Silver bromide (AgBr) is known to have a band gap of 2.6 eV.

What is the band gap of silver monofluoride? It is around 2.8 eV.

Take the band gap of silver(I) periodate to be 1.69 eV.

Ag2Mo3Te3O16 has a wider band gap (2.85 eV) than Ag0.5In0.5ZnS2 (1.95 eV).

The band gap of disilver chromate is about 1.8 eV.